For Tm2Fe3Si5, the bandgap is zero.

Magnesium silicon nitride is an insulator. Its bandgap is about 5.6 eV.